Reported measurements

As measured, CdSe (at 10000 nm, hexagonal, along c) is found to have a refractive index of 2.4475.

CaAl2Si2O8 (at 589 nm, anorthite, synthetic, middle principal value) was studied experimentally, and its refractive index equals 1.5834.

As measured, AsSe4 (amorphous, at 4600 nm) is found to have a refractive index of 2.5745.

As measured, Na2Mg(SO4)2(H2O)4 (at 589 nm, bloedite) is found to have a refractive index of 1.5.

H2O (ice, visible) was studied experimentally, and its refractive index equals 1.309.

As measured, Ge (film, infrared, about 2.6 to 12 um) is found to have a refractive index of 4.

Gd3Ga5O12 (Ia-3d, at 1064 nm, garnet, Nd-doped laser crystal) was studied experimentally, and its refractive index equals 1.94.

As measured, Ca6Al2Si3O15(H2O)32 (at 589 nm, along c) is found to have a refractive index of 1.479.

As measured, NaSbO3 (powder, commercial grade, about 95% pure) is found to have a refractive index of 1.75.

NaAlSi3O8 (at 589 nm, analbite (high-temperature albite), crystals grown at refractory/glass reaction zone, middle principal value) was studied experimentally, and its refractive index equals 1.533.

As measured, CsI (at 50000 nm) is found to have a refractive index of 1.64.

In2O3 (Ia-3, at 589.3 nm, cubic, Tl2O3 type) was studied experimentally, and its refractive index equals 2.08.